Measured properties

## GaN (F-43m, zincblende, exciton Rydberg)
Lab-measured results
exciton binding energy: 26 meV